C (Fd-3m, diamond, effective value at T, natural type Ia, calorimetric, 300 K) | lab-measured | Debye temperature 1861 K
LiF (calorimetric) | lab-measured | Debye temperature 607 K
Ta (low-temperature limit) | lab-measured | Debye temperature 258 K
Al (value at 0 K, from heat capacity, calorimetric, 0 K) | lab-measured | Debye temperature 428 K
Li (low-temperature limit, calorimetric, 0 K) | lab-measured | Debye temperature 370 K
Al (elastic, 300 K) | lab-measured | Debye temperature 406 K
Ce (fcc) | lab-measured | Debye temperature 138 K
UGa3 (Pm-3m, powder, Cu3Au type, at 0 K, compacted powder, calorimetric) | lab-measured | Debye temperature 288 K
Al2O3 (R-3c, sapphire) | lab-measured | Debye temperature 900 K
Ca12Al14O33 (electride C12A7:e-, most free O2- ions replaced by electrons, calorimetric) | lab-measured | Debye temperature 604 K
USnPt (F-43m, MgAgAs type) | lab-measured | Debye temperature 185 K
RbI (limit T to 0 K, calorimetric) | lab-measured | Debye temperature 103 K
MgO (from specific heat between half and 1.5 times theta, calorimetric) | lab-measured | Debye temperature 740 K
CaWO4 (tetragonal, Hill average of measured adiabatic single-crystal elastic constants, elastic, 293 K) | lab-measured | Debye temperature 349.5 K
Ba8Ga16Ge30 (p-type, diffraction) | lab-measured | Debye temperature 276 K
Th (fcc, approximate) | lab-measured | Debye temperature 170 K
Ni (coarse-grained) | lab-measured | Debye temperature 375 K
I (calorimetric) | lab-measured | Debye temperature 106 K
MnO (derived from measured elastic moduli at T, elastic, 500 K) | lab-measured | Debye temperature 519 K
Tl (for T near half the Debye temperature, calorimetric) | lab-measured | Debye temperature 90 K
SmS (black, calorimetric) | lab-measured | Debye temperature 247 K
Al61.4Cu25.4Fe13.2 (icosahedral quasicrystal, Mackay-type, calorimetric) | lab-measured | Debye temperature 536 K
Cu (calorimetric) | lab-measured | Debye temperature 344 K
Mg (fit where heat capacity is half the Dulong-Petit value, calorimetric) | lab-measured | Debye temperature 318 K
KBr (low-temperature limit, near 0 K, calorimetric) | lab-measured | Debye temperature 174 K
W (from heat capacity near T = half theta, calorimetric) | lab-measured | Debye temperature 315 K
Li (low-temperature value, near 0 K) | lab-measured | Debye temperature 369 K
Pb (Debye fit to specific heat over the temperature range, calorimetric, 14 to 573 K) | lab-measured | Debye temperature 88 K
Dy2S3 (α) | lab-measured | Debye temperature 370 K
RbOs2O6 (Fd-3m, β-pyrochlore) | lab-measured | Debye temperature 186 K
NaCl (derived from measured elastic moduli at T, elastic, 300 K) | lab-measured | Debye temperature 304 K
Cd (from specific heat between 1/2 and 3/4 of the Debye temperature, calorimetric) | lab-measured | Debye temperature 165 K